- As2O5 (calorimetric): Debye temperature (experimental) 240 K
- Li (Im-3m, bcc, calorimetric): Debye temperature (experimental) 360 K
- Mo0.240Re0.204Ru0.299Pd0.117Pt0.140 (hcp): Debye temperature (experimental) 411 K
- LuB12: Debye temperature (experimental) 1250 K
- K (limit T to 0 K, calorimetric): Debye temperature (experimental) 91 K
- Co (from specific heat near T = half the Debye temperature, calorimetric): Debye temperature (experimental) 440 K
- Pd (for T near half the Debye temperature, calorimetric): Debye temperature (experimental) 275 K
- Os (at 0 K, calorimetric): Debye temperature (experimental) 467 K
- ZrC (diffraction): Debye temperature (experimental) 587 K
- Ti0.7163Cr0.2837 (β, derived from measured elastic constants by VRH averaging, elastic, 298 K): Debye temperature (experimental) 377 K
- YNi2B2C (from 8 T normal-state data at 3.5-20 K, calorimetric): Debye temperature (experimental) 533 K
- Mo (Im-3m, bcc): Debye temperature (experimental) 379 K
- Hg (solid, calorimetric): Debye temperature (experimental) 75 K
- MoC0.69 (Fm-3m, α, B1, computed per mole of metal atoms only, calorimetric): Debye temperature (experimental) 620 K
- Ho2O3 (Ia-3, polycrystal, Mn2O3 type, elastic, 298 K): Debye temperature (experimental) 376.9 K
- Gd (elastic): Debye temperature (experimental) 173 K
- Tc (P63/mmc, hcp): Debye temperature (experimental) 455 K
- Ba8Ag4.9Si41.1 (type-I clathrate, resistivity): Debye temperature (experimental) 474 K
- NaCl (high-temperature harmonic value, from entropy corrected to fixed volume, calorimetric): Debye temperature (experimental) 288 K
- Fe (α, bulk): Debye temperature (experimental) 470 K
- Al (best overall fit to heat capacity data, calorimetric): Debye temperature (experimental) 428 K
- SiC (4H, 300 K): Debye temperature (experimental) 1300 K
- Rh (from heat capacity below 14 K, calorimetric): Debye temperature (experimental) 450 K
- MgSiO3 (enstatite, from room-temperature elastic moduli, elastic, 298 K): Debye temperature (experimental) 731 K
- Ge (from heat capacity at T near half the Debye temperature, calorimetric): Debye temperature (experimental) 370 K
- W (limit as T approaches 0 K): Debye temperature (experimental) 400 K
- LiF (limit T to 0 K, elastic, 0 K): Debye temperature (experimental) 734.1 K
- NaF (Fm-3m, NaCl structure, from elastic constants, elastic): Debye temperature (experimental) 474.5 K
- CrSb2 (Pnnm, marcasite/loellingite type, maximum of the temperature-dependent Debye temperature, calorimetric, 90 K): Debye temperature (experimental) 290 K
- Np (limit T to 0 K, calorimetric): Debye temperature (experimental) 259 K
- Fe3Si (calorimetric): Debye temperature (experimental) 437 K
- La2Se3 (I-43d, Th3P4 type, from lattice specific heat at 70 K, calorimetric, 70 K): Debye temperature (experimental) 240 K